Reported measurements

formula	density (experimental) [g/cm³]
UO2 (293 K)	10.96
NaClO4 (orthorhombic)	2.499
Sr2TiO4	4.7
Sb2O5	6.7
FeSO4(H2O)7 (monoclinic, 298 K)	1.9
EuI2 (Pbca, orthorhombic)	5.503
Pd (300 K)	12.038
Sm4O4Se3 (X-ray density)	7.22
LiAlSi2O6 (C2/c, spodumene)	3.18
Pu (Fm-3m, δ, fcc, phase stable 310-452 C)	15.92
Fe2O3 (R-3c, hematite, specific gravity of mineral)	5.2
Al2O3 (R-3c, sapphire, whisker, 298 K)	4
Al (Fm-3m, fcc, 99.996 mass% purity, 293 K)	2.6984
CaMg(AsO4)F (tilasite, measured specific gravity)	3.77
Na (coarsely rounded value)	1
Co0.504Pd0.496 (composition converted from weight percent, 293 K)	10.5
BaLa2S4 (I-43d, Th3P4 type)	5.09
KAlSi3O8 (adularia)	2.56
NiO	6.82
BaCa(CO3)2 (barytocalcite)	3.7
La4Ge3Se6S6 (rhombohedral, calculated from X-ray cell)	5.078
Fe40Ni40B20 (amorphous)	7.5
Mn2AsO4(OH) (eveite)	3.67
Si (Fd-3m, diamond cubic, 900 K)	2.3136
NH4Br (solid, 298 K)	2.44
MnO2 (P42/mnm, pyrolusite (β), well-formed crystals (polianite))	5.06
Mg1.8Fe0.2SiO4 (Pnma, olivine)	3.342
Hg2Cl2 (tetragonal, X-ray density, 298 K)	7.19
Sr2CdGe2OS6 (tetragonal, X-ray density)	3.734
Ga	5.96
MoC (theoretical, from lattice parameters, 293 K)	9.15
Cs2O3 (cubic)	4.25